## PbTiO3 (P4mm, tetragonal perovskite, approximate; to cubic paraelectric, 298 K)
Experimental results
transition pressure: 12 GPa

## Mg0.8Fe0.2O (Fm-3m, rock-salt, to rhombohedral structure, 300 K)
Experimental results
transition pressure: 35 GPa

## LiInCr4O8 (powder, cubic ambient-pressure phase, to tetragonal HP-1, I-4m2; approximate, on compression, non-hydrostatic)
Experimental results
transition pressure: 14 GPa

## NaBH4 (Fm-3m, α, cubic, to tetragonal, approximate)
Experimental results
transition pressure: 6 GPa